Measured properties

formula, source, hole mass [m_e]
"CdSe (P63mc, wurtzite, top valence band (Γ9), in the basal plane)", measured, 0.45